Q: What density has been measured for AgCl (cerargyrite)?
A: 5.56 g/cm³.

Task: give the experimental result for Li3Na3Al2F12 (Ia-3d, cryolithionite, calculated from lattice constant).
Answer: density 2.772 g/cm³

Task: give the experimental result for Co2TiO4 (cubic, 298 K).
Answer: density 5.1 g/cm³

Q: What density has been measured for Ag2Te (cubic (II), 523 K)?
A: 7.986 g/cm³.

Task: give the experimental result for Ba(Er0.5Ta0.5)O3 (perovskite-type).
Answer: density 7.988 g/cm³

Task: give the experimental result for ZnAl2Se4 (Fd-3m, spinel, high-pressure phase, made at 4.5 GPa and 400 C).
Answer: density 4.84 g/cm³

Task: give the experimental result for CuO (298 K).
Answer: density 6.45 g/cm³

Task: give the experimental result for GaF3.
Answer: density 4.475 g/cm³

Q: What density has been measured for Y (at STP)?
A: 4.469 g/cm³.

Task: give the experimental result for UB12 (Fm-3m, ZrB12 type).
Answer: density 5.825 g/cm³

Task: give the experimental result for NiSO4(H2O)6 (retgersite, calculated from lattice constants).
Answer: density 2.075 g/cm³

Task: give the experimental result for SmF3.
Answer: density 6.643 g/cm³